[measured] Pu (0.56 at% Mg, for Mg, 748 K): diffusion coefficient = 1.13e-10 cm²/s
[measured] Fe (electrolytic iron, for C, 1198 K): diffusion coefficient = 1.2e-07 cm²/s
[measured] Al (for Fe, 632 K): diffusion coefficient = 6.2e-14 cm²/s
[measured] Si (for Au, 973 K): diffusion coefficient = 2e-08 cm²/s
[measured] FeO (wustite, for S, 1273 K): diffusion coefficient = 3.1e-08 cm²/s
[measured] TaC (for C, 2873 K): diffusion coefficient = 4.75e-08 cm²/s
[measured] Au (volume self-diffusion at 0.9 of melting point, for Au, 1204 K): diffusion coefficient = 2.5e-09 cm²/s
[measured] Cu2S (for Cu, 323 K): diffusion coefficient = 1.1e-10 cm²/s
[measured] Cu (interdiffusion, 5.6 at.% Sn initially, for Sn, 1123 K): diffusion coefficient = 3.9e-09 cm²/s
[measured] Fe (α, dilute solid solution, for C, 1073 K): diffusion coefficient = 1.6e-06 cm²/s
[measured] Ge (for Tl, 1073 K): diffusion coefficient = 1.5e-13 cm²/s
[measured] TiS2 (Li intercalated between layers, LixTiS2 with 0<x<1, for Li, 298 K): diffusion coefficient = 5e-09 cm²/s
[measured] Fe (Armco iron, gas carburizing, for C, 1223 K): diffusion coefficient = 1.18e-07 cm²/s
[measured] Co1.16Fe1.84O4 (self-diffusion, depends on oxygen pressure, for Co, 1453 K): diffusion coefficient = 2.5e-10 cm²/s
[measured] Fe (Im-3m, α, dilute solid solution, for Mo, 1073 K): diffusion coefficient = 7e-12 cm²/s
[measured] Si (for Fe, 1429 K): diffusion coefficient = 5e-06 cm²/s
[measured] Ni (polycrystal, undeformed, through the grain (volume), for Sn, 1073 K): diffusion coefficient = 4.8e-13 cm²/s
[measured] Pb (initial concentration 1.26 at% Mg, for Mg, 543 K): diffusion coefficient = 9.4e-10 cm²/s
[measured] Pb (initial concentration 2 at% Mg, for Mg, 493 K): diffusion coefficient = 1.2e-10 cm²/s
[measured] Ag0.966Cd0.034 (partial (intrinsic) coefficient in concentration gradient, for Cd, 1179.5 K): diffusion coefficient = 1.15e-08 cm²/s
[measured] La0.5Sr0.5MnO3 (tracer diffusion coefficient D*, for O, 973 K): diffusion coefficient = 2e-15 cm²/s
[measured] Pb (for Po, 583 K): diffusion coefficient = 1.5e-11 cm²/s
[measured] Co1.21Fe1.79O4 (self-diffusion, depends on oxygen pressure, for Co, 1353 K): diffusion coefficient = 4e-11 cm²/s
[measured] Cu0.8756Au0.1244 (intrinsic diffusivity in concentration gradient, for Cu, 1133 K): diffusion coefficient = 1.69e-09 cm²/s
[measured] Cu0.969In0.031 (polycrystal, for In, 1089 K): diffusion coefficient = 1.8e-09 cm²/s
[measured] Ge (for Cu, 1073 K): diffusion coefficient = 8e-05 cm²/s
[measured] Au0.1743Cu0.8257 (polycrystal, for Cu, 1133 K): diffusion coefficient = 5.88e-10 cm²/s
[measured] Fe (γ, 0-2.0 at% Si, for Si, 1566 K): diffusion coefficient = 1.7e-09 cm²/s
[measured] Ti0.9882Ni0.0118 (Im-3m, β, for Ti, 1333.15 K): diffusion coefficient = 3.52e-09 cm²/s
[measured] Zr (α, for Ni, 971 K): diffusion coefficient = 1.2e-07 cm²/s
[measured] Au0.83Pd0.17 (partial (intrinsic) coefficient in chemical gradient, for Au, 1198 K): diffusion coefficient = 1.18e-10 cm²/s
[measured] FeCo (Fe-59 tracer, equiatomic alloy, for Fe, 1129 K): diffusion coefficient = 1.04e-11 cm²/s